Experimental results

By experiment, one obtains for NaF a Schottky defect formation energy of 2.7 eV.

By experiment, one obtains for LiBr (433 to 633 K) a Schottky defect formation energy of 2 eV.

Measurements on LiF (enthalpy) yield a Schottky defect formation energy of 2.34 eV.

By experiment, one obtains for CsI (Pm-3m, CsCl type, per Schottky pair) a Schottky defect formation energy of 1.9 eV.

By experiment, one obtains for NaCl (approximate value) a Schottky defect formation energy of 2.3 eV.

By experiment, one obtains for RbI (Fm-3m, NaCl structure) a Schottky defect formation energy of 1.81 eV.

Measurements on NaCl (refined value, OH-doped crystal) yield a Schottky defect formation energy of 2.28 eV.

Measurements on NaCl (anion contribution neglected) yield a Schottky defect formation energy of 2.3 eV.